Measured properties

Experiment gives NiSc2 (fcc) a unit cell of a = 12.12 Å.
Experiments find that IrGe1.5S1.5 (cubic) has a unit cell of a = 8.294 Å.
Experiments find that Ge (diamond cubic) has a unit cell of a = 5.66 Å.
Experiments find that CsSc(B2P3O11(OH)3) (orthorhombic) has a unit cell of b = 18.34 Å.
Experiment gives YBa2Cu3O7 (nominal, oxygen content 7-x) a unit cell of a = 3.823 Å, b = 3.88 Å, c = 11.68 Å.
Experiment gives NaNH2BH3 (orthorhombic) a unit cell of a = 7.473 Å.
Experiments find that HoBa2Cu3O7 (nominal O7) has a unit cell of a = 3.846 Å.
Experiments find that YbBi4Te7 (cubic) has a unit cell of a = 10.64 Å.
Experiments find that Cu2ZnSnS4 (I-4, kesterite) has a unit cell of a = 5.434 Å, c = 10.856 Å.
Experiment gives K2Ca(SO4)2(H2O) (syngenite, monoclinic) a unit cell of a = 9.775 Å, b = 7.156 Å, c = 6.251 Å.
Experiment gives Ca12(Co4B4)11 (polycrystal, Gd1+xFe4B4 type, CoB sublattice of incommensurate Ca1+xCo4B4) a unit cell of c = 3.861 Å.
Experiment gives Cu1.80Fe0.05S ((FCC)1, nominal composition, coexisting with (FCC)2 and monoclinic phases, 373 K) a unit cell of a = 5.586 Å.